ZrV₂ has no gap: it is a metal. With a gap of approximately 2.81 eV, Ti0.95Zr0.05O2 is a semiconductor.